composition, source, unit cell
"Eu2Ba6Ga8Si36 (Pm-3n, type I clathrate)", measured, a = 10.437 Å
Be2FeY2Si2O10 (gadolinite), measured, "a = 9.89 Å, b = 7.55 Å"
Na2Ca2(CO3)3 (shortite), measured, "a = 4.99 Å, b = 10.99 Å, c = 7.11 Å"
NpBr3(H2O)6 (monoclinic), measured, "a = 10.041 Å, b = 6.821 Å, c = 8.26 Å"
"NiFe0.5Cr1.5O4 (polycrystal, spinel, second sample, quenched, 298 K)", measured, a = 8.306 Å
Ca2Ti2O6 (pyrochlore), measured, a = 9.953 Å
"Sc (P63/mmc, hcp)", measured, "a = 3.309 Å, c = 5.256 Å"
Sn24P19.3I8 (clathrate-I), measured, a = 10.954 Å
Ca2NCl (R-3m), measured, "a = 3.666 Å, c = 19.711 Å"
"As2Ge7Te10 (R-3m, 57R)", measured, "a = 4.135 Å, c = 102.3 Å"
CdInS2 (tetragonal (β)), measured, "a = 11.586 Å, c = 6.522 Å"
Ba3S(GeOS3) (orthorhombic), measured, "a = 12.352 Å, b = 6.258 Å, c = 12.174 Å"
"C (Fd-3m, powder, diamond, heavily boron-doped (about 1.5% B), with vacancies, 293 K)", measured, a = 3.571 Å
Fe3Sb2 (hexagonal), measured, "a = 4.118 Å, c = 5.18 Å"
"PbCO3 (cerussite, aragonite type)", measured, "a = 5.14 Å, b = 8.45 Å, c = 6.1 Å"
"Li2O (Fm-3m, CaF2 type)", measured, a = 4.63 Å